Task: give the experimental result for Mo (L2 edge (2p1/2), for Mo).
Answer: core-level binding energy 2625.1 eV

Task: give the experimental result for NaI (2p, for Na).
Answer: core-level binding energy 31.9 eV